Reported measurements

GaPO4 (trigonal (quartz form), to amorphous, approximate) was studied experimentally, and its transition pressure equals 9 GPa.
TiO2 (P42/mnm, rutile, to high-pressure phase, under shock loading, single shot, along [100]) was studied experimentally, and its transition pressure equals 14 GPa.
As measured, GaAs (F-43m, film, zincblende, to opaque high-pressure beta phase, increasing pressure, 298 K) is found to have a transition pressure of 17 GPa.
As measured, KCN (between modifications III and IV, 403 K) is found to have a transition pressure of 4 GPa.